Laboratory data

| formula | band gap [eV], experimental |
|---|---|
| GaAs (low-temperature value) | 1.52 |
| ReSi2 | 0.13 |
| Ag2O (film) | 1.45 |
| AgAlO2 (β, cristobalite type) | 2.83 |
| CdTe (direct, 298 K) | 1.49 |
| Hg0.2Cd0.8Te (approximate value and composition) | 1.1 |
| SiO2 (amorphous, film, thermally grown oxide, approximate value) | 8.1 |
| In1.9As0.1Se3 (hexagonal) | 1.4 |